Experimental results

Experiment gives SiC (ceramic, sintered) a linear thermal expansion coefficient of 4.8 10⁻⁶/K.

Experiment gives Cr2AlC (along c, 298 to 1073 K) a linear thermal expansion coefficient of 12 10⁻⁶/K.

Experiments find that Zr (in the basal plane, 200 K) has a linear thermal expansion coefficient of 4.87 10⁻⁶/K.

Experiments find that Cr0.964Si0.036 (98Cr-2Si by weight, well-annealed, provisional values, 500 K) has a linear thermal expansion coefficient of 9.4 10⁻⁶/K.

Experiment gives Zr (in the basal plane, 300 K) a linear thermal expansion coefficient of 4.99 10⁻⁶/K.

Experiment gives CaF2 (approximate value) a linear thermal expansion coefficient of 18 10⁻⁶/K.

Experiments find that Nb (373 K) has a linear thermal expansion coefficient of 7.1 10⁻⁶/K.

Experiment gives InAs (20 K) a linear thermal expansion coefficient of -0.56 10⁻⁶/K.

Experiment gives Al2O3 (R-3c, α, in the basal plane) a linear thermal expansion coefficient of 5.6 10⁻⁶/K.

Experiments find that Ti (polycrystal, commercially pure, typical mean, 273 to 1088 K) has a linear thermal expansion coefficient of 10 10⁻⁶/K.

Experiments find that Si3N4 (ceramic, bearing-ball grade) has a linear thermal expansion coefficient of 3.2 10⁻⁶/K.

Experiments find that Cd (in the basal plane, 20 K) has a linear thermal expansion coefficient of -3.85 10⁻⁶/K.

Experiment gives InSb (100 K) a linear thermal expansion coefficient of 2.76 10⁻⁶/K.

Experiments find that TiC (298 to 2273 K) has a linear thermal expansion coefficient of 8.81 10⁻⁶/K.

Experiment gives KGd(WO4)2 (C2/c, along p) a linear thermal expansion coefficient of 2.4 10⁻⁶/K.

Experiments find that ZrC0.957 (Fm-3m, NaCl type, 296 to 771 K) has a linear thermal expansion coefficient of 6.73 10⁻⁶/K.

Experiments find that Bi (along a, 293 K) has a linear thermal expansion coefficient of 11.7 10⁻⁶/K.

Experiment gives LiB3O5 (along y) a linear thermal expansion coefficient of -88 10⁻⁶/K.

Experiment gives Sn a linear thermal expansion coefficient of 22 10⁻⁶/K.

Experiments find that GaAs (F-43m, sphalerite, 300 K) has a linear thermal expansion coefficient of 5.4 10⁻⁶/K.

Experiment gives ThO2 (Fm-3m, fluorite, 293 to 1273 K) a linear thermal expansion coefficient of 10 10⁻⁶/K.

Experiments find that Sr0.5Zr2(PO4)3 (powder, NZP type, along c, 298 to 1273 K) has a linear thermal expansion coefficient of 2.28 10⁻⁶/K.

Experiments find that SiC (ceramic, indicative value) has a linear thermal expansion coefficient of 4.5 10⁻⁶/K.

Experiment gives MoB2 (along c, 573 to 1173 K) a linear thermal expansion coefficient of 10 10⁻⁶/K.